Laboratory data

Task: give the experimental result for GdFe2 (Fd-3m, MgCu2 type).
Answer: unit cell a = 7.404 Å

Q: What unit cell has been measured for Cr0.1Ni0.7Fe2.2O4 (Fd-3m, powder, spinel)?
A: a = 8.347 Å.

Task: give the experimental result for SmB66 (Fm-3c, YB66 type, boron-rich sample).
Answer: unit cell a = 23.487 Å

Q: What unit cell has been measured for Cu3(CO3)2(OH)2 (powder, azurite)?
A: a = 5.015 Å, b = 5.848 Å, c = 10.349 Å.

Q: What unit cell has been measured for PSBr3 (Pa-3, cubic)?
A: a = 11.03 Å.

Task: give the experimental result for Pb0.884Cd0.116Te (powder, smoothed fit to measured a(T), 80 K).
Answer: unit cell a = 6.383 Å

Task: give the experimental result for P2S5 (triclinic).
Answer: unit cell a = 9.18 Å, b = 9.19 Å, c = 9.07 Å

Q: What unit cell has been measured for Sb2Tl7 (Im-3m)?
A: a = 11.618 Å.

Q: What unit cell has been measured for Pt(NH3)4PtI2(NH3)4(HSO4)4(H2O)2?
A: a = 18.609 Å, b = 7.563 Å, c = 11.862 Å.

Task: give the experimental result for Mg2SiO4 (β (wadsleyite)).
Answer: unit cell a = 5.698 Å, b = 11.438 Å, c = 8.257 Å

Task: give the experimental result for In (tetragonal, 298 K).
Answer: unit cell a = 3.25 Å, c = 4.95 Å

Q: What unit cell has been measured for Sm2Bi2Ti3O12?
A: a = 5.378 Å, b = 5.378 Å.

Task: give the experimental result for AgGaGe9Se20 (orthorhombic).
Answer: unit cell a = 12.367 Å, b = 23.652 Å, c = 7.124 Å

Q: What unit cell has been measured for Ba0.95Ca0.05Ti0.95Zr0.04Sn0.01O3 (orthorhombic perovskite, coexists with tetragonal phase, 298 K)?
A: a = 4.019 Å, b = 5.647 Å, c = 5.652 Å.

Q: What unit cell has been measured for LaAs (Fm-3m, NaCl type)?
A: a = 6.137 Å.

Task: give the experimental result for CeCo3H6.1 (R-3m, PuNi3 type).
Answer: unit cell a = 5.03 Å, c = 32.98 Å